Laboratory data

In the laboratory, Bi1.6Pb0.4Sr2Ca2Cu3O10 (ceramic, Bi-2223, diamagnetic onset, nominal composition, sample also contains Bi-2212) shows a superconducting temperature of 107 K. In the laboratory, SrTiO3 (1e+20 carriers per cm³, doped, zero resistance) shows a superconducting temperature of 0.38 K. According to lab measurements, YNi2B2C (I4/mmm, LuNi2B2C type) has a superconducting temperature of 15.6 K. According to lab measurements, Bi2Sr2CaCu2O8.168 (film, 2.3e+21 carriers per cm³, overdoped; oxygen content inferred from Tc) has a superconducting temperature of 88.5 K. In the laboratory, Tl2Ba2Ca2Cu3O10 (2:2:2:3) shows a superconducting temperature of 125 K. In the laboratory, Ca5C60 (simple cubic, diamagnetic onset) shows a superconducting temperature of 8.4 K. In the laboratory, RbFe2As2 shows a superconducting temperature of 2.8 K. According to lab measurements, Mg(B0.9C0.1)2 (polycrystal, nominal composition) has a superconducting temperature of 31.4 K. In the laboratory, Ru (P63/mmc, hP2 Mg type) shows a superconducting temperature of 0.5 K. In the laboratory, Ca0.10WO3 (hexagonal tungsten bronze, onset) shows a superconducting temperature of 3.4 K. In the laboratory, Sn (pure bulk) shows a superconducting temperature of 3.722 K. In the laboratory, ThPt4Ge12 (filled skutterudite) shows a superconducting temperature of 4.6 K. In the laboratory, Bi2Sr2CaCu2O8 (Bi2212, overdoped, hole doping 0.22, oxygen content 8+delta) shows a superconducting temperature of 65 K. According to lab measurements, YBa1.7La0.3Cu2.7Ni0.3O7.15 (ceramic, orthorhombic, resistive midpoint, nominal oxygen content) has a superconducting temperature of 72 K. In the laboratory, V3Pb (Pm-3n, A15) shows a superconducting temperature of 3.7 K. According to lab measurements, ZrH0.13 (α, hydrogen or deuterium implanted at low temperature, maximum value, disordered layer) has a superconducting temperature of 3.14 K.